Values from experiment

As measured, SiO2 (coesite, adiabatic, 298 K) is found to have a bulk modulus of 114 GPa.

Mn1.62Fe1.38Al2Si3O12 (garnet, adiabatic, 298 K) was studied experimentally, and its bulk modulus equals 178 GPa.

As measured, V2GeC (MAX phase) is found to have a bulk modulus of 165 GPa.

FeCO3 (siderite, 298 K) was studied experimentally, and its bulk modulus equals 120 GPa.

Al2SiO5 (Pnnm, andalusite, adiabatic, Hill average from single-crystal elastic constants, 298 K) was studied experimentally, and its bulk modulus equals 162 GPa.

As measured, Mo (Im-3m, polycrystal, bcc) is found to have a bulk modulus of 263 GPa.

Mo (cubic, from single-crystal elastic constants, 293 K) was studied experimentally, and its bulk modulus equals 271 GPa.

As measured, Na1.87Mg1.18Si4.94O12 (majorite garnet, adiabatic, 298 K) is found to have a bulk modulus of 174 GPa.

PbMoO4 (I41/a, scheelite, isothermal, K' fixed at 4, 298 K) was studied experimentally, and its bulk modulus equals 64 GPa.

As measured, RbMnF3 (Pm-3m, perovskite, adiabatic, 300 K) is found to have a bulk modulus of 68 GPa.

NaCl (halite, adiabatic, Voigt-Reuss-Hill average, 298 K) was studied experimentally, and its bulk modulus equals 25 GPa.

As measured, Sc (polycrystal, 298 K) is found to have a bulk modulus of 56 GPa.